Reported measurements

As measured, Fe (for H) is found to have a diffusion prefactor D0 of 0.000604 cm²/s. Fe (Im-3m, α (bcc), below 800 C, for C) was studied experimentally, and its diffusion prefactor D0 equals 0.0079 cm²/s. As measured, K (Im-3m, bcc, for Au, 278.75 to 325.65 K) is found to have a diffusion prefactor D0 of 0.00129 cm²/s. As measured, Ti0.951Co0.049 (polycrystal, for Ti, 1076 to 1573 K) is found to have a diffusion prefactor D0 of 0.0141 cm²/s. As measured, Ge (for Li, 623 to 1073 K) is found to have a diffusion prefactor D0 of 0.0013 cm²/s. Ag0.9457Ge0.0543 (polycrystal, for Ag, 973 to 1123 K) was studied experimentally, and its diffusion prefactor D0 equals 2.18 cm²/s. As measured, SiO2 (amorphous, film, out-diffusion from P-doped oxide, below 0.5 mol% P2O5, for P) is found to have a diffusion prefactor D0 of 7.23 cm²/s. As measured, GaAs (for Cd, 700 to 1250 K) is found to have a diffusion prefactor D0 of 0.05 cm²/s. As measured, Ge (for Ge) is found to have a diffusion prefactor D0 of 30 cm²/s. As measured, Ni0.566Cu0.434 (for Ni, 1258 to 1483 K) is found to have a diffusion prefactor D0 of 17 cm²/s. CdSe (for Se) was studied experimentally, and its diffusion prefactor D0 equals 0.0026 cm²/s. As measured, Ni (for H) is found to have a diffusion prefactor D0 of 0.00673 cm²/s.